Laboratory data

Experiments find that SiC (liquid metal, with Ge, 1323 K) has a work of adhesion of 0.365 J/m².
Experiments find that Al2O3 (solid metal, with Cu, 1123 K) has a work of adhesion of 0.475 J/m².
Experiment gives SiC (liquid metal, with Ag, 1373 K) a work of adhesion of 0.35 J/m².
Experiment gives B4C (liquid metal, with Ag, 1573 K) a work of adhesion of 0.24 J/m².